Co2TiSi (Fm-3m, L2_1) | measured | saturation moment per atom 0.49 μB
Fe0.823Cr0.177 (extrapolated to 0 K) | measured | saturation moment per atom 1.7 μB
Ho (along b, 0 K) | measured | saturation moment per atom 10.34 μB
Fe0.9Rh0.1 | measured | saturation moment per atom 2.32 μB
YCo2 (amorphous, per Co atom, extrapolated to 0 K, 0 K) | measured | saturation moment per atom 1.07 μB
Co2FeSi (Fm-3m, L2_1, bulk, prepared at 1000 C, 5 K) | measured | saturation moment per atom 1.5 μB
Ho (saturation moment of metal) | measured | saturation moment per atom 10.34 μB
Fe2O3 (γ (cubic, spinel type), at saturation) | measured | saturation moment per atom 0.478 μB
MnAs (0 K) | measured | saturation moment per atom 1.7 μB
Dy3Fe27.9V1.1H3.9 (C2/m, powder, 4.2 K) | measured | saturation moment per atom 0.73 μB
CrBr3 (vacancy-ordered CdI2 type) | measured | saturation moment per atom 0.75 μB
GdRuSi (P4/nmm, powder, CeFeSi type, approximate, field-oriented free powder, 4 K) | measured | saturation moment per atom 2.3 μB
NiFeAlO4 (Fd-3m, spinel, slowly cooled, 0 K) | measured | saturation moment per atom 0.0914 μB
Pr0.66Dy0.34Co2 (4.2 K) | measured | saturation moment per atom 0.0633 μB
FeCo (ordered alloy) | measured | saturation moment per atom 2.42 μB
Nd(Co0.67Fe0.33)9Si2 (I41/amd, polycrystal, BaCd11-derived tetragonal, 4.2 K) | measured | saturation moment per atom 1.224 μB